Pt0.5Ni0.5 is a metallic conductor, and has no forbidden gap.

LaNi₅ has no forbidden gap: it is a metal.